Laboratory data

- Eu (at 4000 nm, smooth surface, 298 K): reflectance (lab-measured) 74 %
- AuAgTe4 (sylvanite, white light (3050 K source), relative to pyrite 54.5%, mean over orientations, 298 K): reflectance (lab-measured) 54 %
- Pt (at 650 nm): reflectance (lab-measured) 66.5 %
- Pb5Sb4S11 (at 546 nm, boulangerite, R2, higher of two polarisations, polished section): reflectance (lab-measured) 41.8 %
- NiTe2 (at 470 nm, melonite, in the basal plane): reflectance (lab-measured) 56.3 %
- NiS (at 470 nm, millerite, R'e, section may not be exactly parallel to c, along c): reflectance (lab-measured) 44.8 %
- Ag2Te (at 640 nm, hessite, Rp, lower principal reflectance): reflectance (lab-measured) 37.4 %
- CoS2 (Pa-3, at 580 nm, cattierite, natural mineral, minor Ni and Fe): reflectance (lab-measured) 38.4 %
- Rh (film, at 1500 nm, freshly evaporated mirror coating, normal incidence): reflectance (lab-measured) 87.7 %
- Zn (at 630 nm): reflectance (lab-measured) 77.4 %
- AgBi3S5 (C2/m, at 640 nm, pavonite, R1, lower of two polarised values): reflectance (lab-measured) 42 %
- As2S3 (amorphous, at 30000 nm): reflectance (lab-measured) 29 %
- Ni (film, at 1938 nm): reflectance (lab-measured) 86.4 %
- Pt (film, at 999 nm): reflectance (lab-measured) 76.9 %
- CuFe2S3 (Pnma, at 580 nm, cubanite, R2, polished section): reflectance (lab-measured) 42 %
- CuFeS2 (I-42d, at 589 nm, chalcopyrite): reflectance (lab-measured) 44.7 %